Measured properties

compound, source, density [kg/m³]
Cr (300 K), lab-measured, 7135
UO2 (1000 K), lab-measured, 10720
Ag (293 K), lab-measured, 10500
"C (graphite, pyrolytic, 300 K)", lab-measured, 2200
Al2O3 (373 K), lab-measured, 3900
"PbFe12O19 (P63/mmc, magnetoplumbite)", lab-measured, 5517
Cu (300 K), lab-measured, 8900
W (298 K), lab-measured, 19290
NiS, lab-measured, 5500
"SrCrO4 (monoclinic, 288 K)", lab-measured, 3895
Ti (commercially pure grades 1-4), lab-measured, 4510
Al (99.996% pure), lab-measured, 2713
MoCl5 (298 K), lab-measured, 2928
Ti (1000 K), lab-measured, 4410
"TiO2 (Pbca, brookite)", lab-measured, 4130
"NH3 (solid, solid at triple point, 195.49 K)", lab-measured, 816.8
"N2 (β, 39 K)", lab-measured, 995
"RuO2 (P42/mnm, tetragonal)", lab-measured, 7200
"H2 (solid, para-hydrogen, at triple point, 13.803 K)", lab-measured, 86.503
"Fe(OH)3 (P21/c, monoclinic)", lab-measured, 3120
Cu (298 K), lab-measured, 8970
La0.7Sr0.3MnO3 (rhombohedral perovskite), lab-measured, 6320
CrSi2, lab-measured, 4910
"Mn (P4132, β, 293 K)", lab-measured, 7290